Measured properties

[measured] FeZnMo3O8: Curie temperature = 20 K
[measured] MnCr2O4: Curie temperature = 42 K
[measured] Ni82Fe18: Curie temperature = 853 K
[measured] CoV2O4: Curie temperature = 145 K
[measured] (Fe0.75Mn0.25)75P16B6Al3 (amorphous): Curie temperature = 221 K
[measured] YCo12B6: Curie temperature = 148.5 K
[measured] La0.75Ca0.25MnO3 (film, oxygen-16 sample): Curie temperature = 231.5 K
[measured] GdFe4As12 (Im-3, polycrystal, filled skutterudite, ferromagnetic-like transition, ferrimagnetic or canted): Curie temperature = 56 K